Measured properties

In the laboratory, GaP (chemically prepared surface, with Cu, 298 K) shows a Schottky barrier for electrons of 1.2 eV.
In the laboratory, ZnO ((0001) face, Zn-polar, ideality factor 1.3, with Pd) shows a Schottky barrier for electrons of 0.53 eV.